composition, source, optical gap [eV]
"GaAs0.30P0.68N0.02 (film, nominal composition, annealed, on GaP(001), reflection/transmission absorption edge)", measured, 1.6
"AlSb (F-43m, zincblende, optical absorption, 298 K)", measured, 1.5